| compound | unit cell, measured |
|---|---|
| YbB6O9(OH)3 (R3c) | a = 8.358 Å, c = 20.509 Å |
| Ti8S9 (R-3m) | c = 26.493 Å |